In the laboratory, KAl3Si3O10(OH)2 (C2/c, powder, muscovite 2M1, mean over octahedral Al site, including Al-OH, for Al-O, 293 K) shows a bond length of 1.968 Å.

In the laboratory, Cs7O (P-6m2, mean, Cs coordinated by two O, for Cs-O) shows a bond length of 2.89 Å.

According to lab measurements, CaTa4O11 (P6322, shortest, Ta(1)-O(1), for Ta-O) has a bond length of 1.96 Å.

In the laboratory, Ni63Nb37 (amorphous, for Ni-Nb) shows a bond length of 2.62 Å.

According to lab measurements, TlI (apical bond of square pyramid, for Tl-I) has a bond length of 3.36 Å.

According to lab measurements, MoCl3 (monoclinic layered polymorph, within Mo pairs, for Mo-Mo) has a bond length of 2.77 Å.

According to lab measurements, ZrCl (rhombohedral, between the two metal layers of a slab, for Zr-Zr) has a bond length of 3.09 Å.

In the laboratory, LuOBr (P4/nmm, PbFCl type, for Lu-O) shows a bond length of 2.314 Å.

In the laboratory, K2CuCl4(H2O)2 (two short bonds of distorted octahedron, for Cu-Cl) shows a bond length of 2.29 Å.

In the laboratory, IrP3 (Im-3, skutterudite, shorter edge of anion ring, for P-P, 298 K) shows a bond length of 2.23 Å.

In the laboratory, CsCl (Fm-3m, NaCl type, high-temperature form, 6-coordinated Cs, for Cs-Cl, 742 K) shows a bond length of 3.54 Å.

According to lab measurements, AgSbS2 (miargyrite, shortest, Ag(2) site, for Ag-S) has a bond length of 2.36 Å.

In the laboratory, MoF5 (mean of the 4 short bonds in MF6 octahedra, for Mo-F) shows a bond length of 1.78 Å.

In the laboratory, EuMo6S8 (R-3, Chevrel, shortest, to S(2), for Eu-S) shows a bond length of 2.83 Å.

In the laboratory, Ag3SbS3 (R3c, for Sb-S) shows a bond length of 2.45 Å.

In the laboratory, NaCl (for Na-Cl) shows a bond length of 2.819 Å.

According to lab measurements, LiNi0.75Co0.15Mn0.1O2 (R-3m, 3b site, shared with some Ni, for Li-O) has a bond length of 2.1103 Å.

According to lab measurements, SbI3 (monoclinic, shortest of three inequivalent bonds, for Sb-I) has a bond length of 2.754 Å.

In the laboratory, Nd (hexagonal, for Nd-Nd) shows a bond length of 3.62 Å.

In the laboratory, KMgF3 (mean M-X distance, for Mg-F) shows a bond length of 1.986 Å.

In the laboratory, Fe1.68Mo6S8 (P-1, triclinic, mean distance, for Mo-S) shows a bond length of 2.47 Å.

In the laboratory, Re3As7 (Im-3m, Ir3Ge7 type, for Re-Re) shows a bond length of 2.779 Å.

According to lab measurements, CrI2 (distorted CdI2, four short bonds; two more at 3.24 A, for Cr-I) has a bond length of 2.74 Å.

According to lab measurements, Al4.8Si1.2O9.6 (Pbam, 2/1-mullite, tetrahedral T*-O2, partly occupied site, average structure, for (Al,Si)-O) has a bond length of 1.7728 Å.

In the laboratory, ZnO (bulk, three equivalent off-axis bonds, for Zn-O) shows a bond length of 1.9761 Å.

In the laboratory, USi2 (α, for U-Si) shows a bond length of 3.03 Å.

According to lab measurements, In2HgS4 (Fd-3m, spinel, for In-S) has a bond length of 2.58 Å.

According to lab measurements, KNiCl3 (for Ni-Cl) has a bond length of 2.4 Å.

According to lab measurements, RbF (for Rb-F, 300 K) has a bond length of 2.8203 Å.

According to lab measurements, MgSO4(H2O)4 (weak bifurcated water-sulfate bond, for O-H) has a bond length of 0.93 Å.

According to lab measurements, SiO2 (P3121, α-quartz, longer of two distances, for Si-O, 298 K) has a bond length of 1.61 Å.

In the laboratory, MnTe (F-43m, sphalerite (B3), for Mn-Te) shows a bond length of 2.744 Å.